Experimental results

Researchers measured LiI and found that its melting point is 467 °C.
Researchers measured SiO2 (in air) and found that its melting point is 1720 °C.
Researchers measured Re and found that its melting point is 3180 °C.
When BaTiO3 (approximate, stoichiometric) is measured, the melting point is 1620 °C.
When Pt3Ge (incongruent, peritectic) is measured, the melting point is 915 °C.
Researchers measured NiBr2 (above the 1 atm sublimation temperature) and found that its melting point is 963 °C.
Researchers measured Lu3Al5O12 (Ia-3d, garnet, Pr-doped) and found that its melting point is 2050 °C.
When AgAuS (congruent melting uncertain) is measured, the melting point is 730 °C.